Measured properties

composition	heat capacity (measured) [J/(mol K)]
Sm2O3 (298 K)	114.1
HgI	54.12
Na2SiO3 (298 K)	112
LiNbO3	93
La (298.15 K)	26.15
Ir (mean over 0-100 C, 273 to 373 K)	25.8
Gd (273 K)	47.2
CsCl (alpha, 298.15 K)	52.442
Bi (295 to 373 K)	26.6
BN (r-BN, 300 K)	20.71
ZrBr3 (298 K)	99.5
Si (mean over range, 291 to 373 K)	21.2
Pd (298.15 K)	26.2
SnBr4 (298.15 K)	136.5
U (orthorhombic, 293 K)	27.4
ZnO (298.15 K)	41.09
FeSi2 (298 K)	65.7
Ti (293 K)	25.5
KCN (298 K)	66.27
FeO (298.15 K)	49.94
FeF2 (295.91 K)	67.8
Ni (Fm-3m, fcc)	27
H2O (ice, 271.2 K)	37.78
Ag2Se (α, 298 K)	81.15